Sr2Fe1.04Ru0.96O6 (Pnma, polycrystal, Fe4+ minor subspectrum, above 90 K, relative to iron metal at room temperature, for Fe) by measurement -> isomer shift -0.13 mm/s
Ge0.33Te0.67 (amorphous, film, relative to 125Sb in Cu source, as-sputtered, for Te) by measurement -> isomer shift 0.27 mm/s
EuAl2 (153Eu 103-keV transition, relative to Eu2O3, for Eu, 4.2 K) by measurement -> isomer shift 10.3 mm/s
ZnS (F-43m, sphalerite, 1-5% Fe impurity, doublet, relative to metallic iron, for Fe, 4.2 K) by measurement -> isomer shift 0.66 mm/s
Fe3O4 (film, magnetite, against alpha-Fe, lower-field sextet, sample C1, for Fe, 298 K) by measurement -> isomer shift 0.62 mm/s
Fe3O4 (magnetite, octahedral B site, against metallic iron, in mixture with iron niobates, for Fe, 298 K) by measurement -> isomer shift 0.614 mm/s
Ba2EuNbO6 (powder, vs EuF3, for Eu, 298 K) by measurement -> isomer shift 0.991 mm/s
KI (127I, relative to ZnTe, for I) by measurement -> isomer shift 0.14 mm/s
(NH4)2SnCl6 (relative to BaSnO3 source, for Sn, 80 K) by measurement -> isomer shift 0.48 mm/s
Fe(Fe(CN)6) (Berlin Green, relative to bcc Fe; low-spin Fe(III) site bonded to C, for Fe) by measurement -> isomer shift -0.168 mm/s
Fe3O4 (against stainless steel source; Fe(III), A and B sites, for Fe, 85 K) by measurement -> isomer shift 0.65 mm/s
Ge (dilute Au impurity in host (197Pt-doped), relative to Au metal, for Au, 4.2 K) by measurement -> isomer shift 4.5 mm/s
Ca2.5Ce0.5Zr2Fe3O12 (garnet, relative to alpha-Fe, tetrahedral site T1, for Fe, 298 K) by measurement -> isomer shift 0.181 mm/s
KFe(SO4)2(H2O)12 (relative to Fe metal, for Fe, 87 K) by measurement -> isomer shift 0.45 mm/s
DyMn2 (relative to Dy2O3, measured above 4.2 K, for Dy) by measurement -> isomer shift 1.65 mm/s
SrFe2Cr10O19 (2b site, relative to Rh, paramagnetic, for Fe, 295 K) by measurement -> isomer shift 0.2 mm/s
Zn0.075Fe2.925O4 (powder, spinel, relative to alpha-Fe at room temperature, octahedral B site, magnetic component, for Fe, 298 K) by measurement -> isomer shift 0.53 mm/s
Fe3O4 (Fd-3m, magnetite, relative to room-temperature alpha-Fe; tetrahedral A site; slightly Co-doped (Co0.01Fe2.99O4), for Fe, 298 K) by measurement -> isomer shift 0.28 mm/s
Sn (I41/amd, β (white tin), relative to alpha-Sn, for Sn) by measurement -> isomer shift 0.6 mm/s
(Mg0.13Fe0.87)3Si2O5(OH)4 (lizardite, against Fe metal; octahedral Fe2+, 52% of area, for Fe, 298 K) by measurement -> isomer shift 1.16 mm/s
Na2Mn(IO3)6 (127I, relative to ZnTe, for I) by measurement -> isomer shift -0.55 mm/s
BiFeO3 (relative to alpha-Fe, for Fe) by measurement -> isomer shift 0.38 mm/s
Sn0.33TaS2 (relative to BaSnO3, for Sn, 300 K) by measurement -> isomer shift 3.94 mm/s
(NH4)2SnBr6 (relative to SnO2, for Sn) by measurement -> isomer shift 0.8 mm/s